Reported measurements

compound, source, formation enthalpy [kcal/mol]
MnBr2(H2O) (298 K), lab-measured, -168.5
NiAs (298 K), lab-measured, -17.2
Co2P (298 K), lab-measured, -46.9
In2Se3 (298 K), lab-measured, -82.2
MgCO3 (298 K), lab-measured, -266
"HClO4(H2O) (orthorhombic, 298 K)", lab-measured, -91.35
"Al2O3(H2O) (boehmite, 298 K)", lab-measured, -471
Al(NO3)3(H2O)6 (298 K), lab-measured, -680.89
"Sb2O3 (Pccn, valentinite)", lab-measured, -166.9
"CuSO4(H2O)5 (chalcanthite, 298 K)", lab-measured, -544.45
"MgO (Fm-3m, NaCl type)", lab-measured, -145.8
"KAlSi3O8 (high sanidine, 298 K)", lab-measured, -944.4
LaCl3, lab-measured, -258.5
LiNH2 (298 K), lab-measured, -43.5
UO2 (298 K), lab-measured, -256.6
SO3 (from rhombic sulfur and gaseous elements), lab-measured, -103.7
"Hg2Cl2 (precipitated solid, 291 K)", lab-measured, -63.15
SbCl3, lab-measured, -91.39
Ba(OH)2 (291 K), lab-measured, -225.9
Fe0.95O (298 K), lab-measured, -63.5
NpCl4 (298 K), lab-measured, -236
Ni(NO3)2 (298 K), lab-measured, -99.2
HIO3 (from solid iodine and gaseous elements), lab-measured, -57.96
"V2O4 (P21/c, monoclinic distorted rutile, 298.15 K)", lab-measured, -341.2
WC (298 K), lab-measured, -9.69
"MnP (CoP type, 298 K)", lab-measured, -23
InBr (298 K), lab-measured, -41.9
"TaN (hexagonal, 298 K)", lab-measured, -60.3
"SrSO4 (precipitate, 298 K)", lab-measured, -346.5
"Ta2N (Co2N type, 298 K)", lab-measured, -65.2
"Mn3O4 (tetragonal, 298 K)", lab-measured, -331.4
MgSO4(H2O)6 (298 K), lab-measured, -737.8